Reported measurements

La0.8Sr0.2CoO3 (373 to 1273 K) | lab-measured | linear thermal expansion coefficient 19.7 10⁻⁶/K
AlSb (F-43m, sphalerite, 298 K) | lab-measured | linear thermal expansion coefficient 3.5 10⁻⁶/K
W (listed at 100 °C, possibly mean from 0 °C, 373 K) | lab-measured | linear thermal expansion coefficient 4.3 10⁻⁶/K
AlN (P63mc, wurtzite) | lab-measured | linear thermal expansion coefficient 2.9 10⁻⁶/K
ZnO (hexagonal, 298 to 1273 K) | lab-measured | linear thermal expansion coefficient 6.77 10⁻⁶/K
Si3N4 (polycrystal, α, 293 K) | lab-measured | linear thermal expansion coefficient 0.8 10⁻⁶/K
WSi2 (tetragonal, along c, 293 to 1073 K) | lab-measured | linear thermal expansion coefficient 9.7 10⁻⁶/K
H2O (ice, 73 K) | lab-measured | linear thermal expansion coefficient 0.8 10⁻⁶/K
Sn (along c, 12 K) | lab-measured | linear thermal expansion coefficient 2.8 10⁻⁶/K
KI (Fm-3m, rock-salt, 8 K) | lab-measured | linear thermal expansion coefficient 0.21 10⁻⁶/K
Cu0.903Zn0.097 (10 wt% Zn) | lab-measured | linear thermal expansion coefficient 18.2 10⁻⁶/K
NH4H2PO4 (along c) | lab-measured | linear thermal expansion coefficient 1.7 10⁻⁶/K